Measured properties

## La0.9Sr0.1ScO3 (ceramic, perovskite, partial ionic conductivity, in air, acceptor-doped, oxygen-deficient O(3-delta), for O, 1073 K)
Measured results
activation energy of ionic conduction: 68 kJ/mol

## Na3.7Y0.7Mo0.1Si2.9O9 (ceramic, Na5YSi4O12 type, grain contribution, crystallized glass-ceramic, for Na, 423 to 623 K)
Measured results
activation energy of ionic conduction: 22.5 kJ/mol

## La10Si6O27 (ceramic, in air, for O, 673 to 773 K)
Measured results
activation energy of ionic conduction: 88 kJ/mol

## Zr0.92Y0.16O2.08 (cubic, 8 mol% Y2O3, for O)
Measured results
activation energy of ionic conduction: 96 kJ/mol